According to lab measurements, Co3O4 (spinel, 298 K) has a formation enthalpy of -905 kJ/mol.
According to lab measurements, S (β (monoclinic), relative to rhombic sulphur, 298 K) has a formation enthalpy of 0.33 kJ/mol.
In the laboratory, CuS shows a formation enthalpy of -53.2 kJ/mol.
According to lab measurements, Fe2C has a formation enthalpy of 24 kJ/mol.
In the laboratory, Ag3TlS2 (298 K) shows a formation enthalpy of -128.4 kJ/mol.
In the laboratory, Tl2S shows a formation enthalpy of -87.03 kJ/mol.
According to lab measurements, VI2 (α, trigonal) has a formation enthalpy of -256 kJ/mol.
In the laboratory, MnO2 (Braunstein, 298 K) shows a formation enthalpy of -520 kJ/mol.
According to lab measurements, LiBr (298 K) has a formation enthalpy of -350.2 kJ/mol.
In the laboratory, BeO (298 K) shows a formation enthalpy of -611 kJ/mol.
According to lab measurements, GeO2 (298 K) has a formation enthalpy of -554.8 kJ/mol.
In the laboratory, Mn3O4 (298 K) shows a formation enthalpy of -1378.8 kJ/mol.